Values from experiment

## Ga (288.6 to 297.4 K)
Lab-measured results
heat capacity: 6.4 cal/(mol K)

## Tb2(SO4)3(H2O)2 (298 K)
Lab-measured results
heat capacity: 76 cal/(mol K)

## PbBr2 (298 K)
Lab-measured results
heat capacity: 19 cal/(mol K)

## NiCl2 (298.16 K)
Lab-measured results
heat capacity: 17 cal/(mol K)